Values from experiment

Measurements on La(Fe0.90Si0.10)13H1.1 (first-order transition without structural change) yield a Curie temperature of 287 K.
By experiment, one obtains for Gd2Fe17 a Curie temperature of 460 K.